{"formula": "Cu2O (film, 1e+14 carriers per cm³, sputtered on buffer layer, annealed at 600 C, optimum oxygen flow)", "source": "measured", "hole mobility [cm²/(V s)]": 256}
{"formula": "HgTe (F-43m, zincblende, 90 to 120 K)", "source": "measured", "hole mobility [cm²/(V s)]": 700}
{"formula": "CdTe (space-charge-limited mode, drift, 298 K)", "source": "measured", "hole mobility [cm²/(V s)]": 70}
{"formula": "TlS (I4/mcm, tetragonal)", "source": "measured", "hole mobility [cm²/(V s)]": 20}
{"formula": "InP (Zn-implanted p-type layer, annealed 750 C, sheet hole concentration 2.5e14 cm-2, Hall)", "source": "measured", "hole mobility [cm²/(V s)]": 50}
{"formula": "CuInS2 (1e+17 carriers per cm³, p-type, annealed under S or Se overpressure)", "source": "measured", "hole mobility [cm²/(V s)]": 15}
{"formula": "Ge (Hall, 300 K)", "source": "measured", "hole mobility [cm²/(V s)]": 3400}
{"formula": "Sb0.14GaN (film, 9e+16 carriers per cm³, wurtzite, nominal target composition, sputtered at 400 °C, p-type)", "source": "measured", "hole mobility [cm²/(V s)]": 146}
{"formula": "InAs (typical bulk value, 298 K)", "source": "measured", "hole mobility [cm²/(V s)]": 400}
{"formula": "Ge (impurity-free, nondegenerate, Hall, 300 K)", "source": "measured", "hole mobility [cm²/(V s)]": 3500}
{"formula": "Si (intrinsic material, 300 K)", "source": "measured", "hole mobility [cm²/(V s)]": 450}
{"formula": "Si (bulk, undoped, 298 K)", "source": "measured", "hole mobility [cm²/(V s)]": 430}
{"formula": "Ga0.462In0.538As (film, Zn-doped, p-type, epitaxial on InP, Hall, 77 K)", "source": "measured", "hole mobility [cm²/(V s)]": 450}
{"formula": "InSb (F-43m, zincblende, highest reported value, Hall, 300 K)", "source": "measured", "hole mobility [cm²/(V s)]": 750}
{"formula": "ZnTe (F-43m, zincblende)", "source": "measured", "hole mobility [cm²/(V s)]": 130}
{"formula": "SiC (P63mc, film, 1e+18 carriers per cm³, 4H, p-type, Al-doped epilayer)", "source": "measured", "hole mobility [cm²/(V s)]": 90}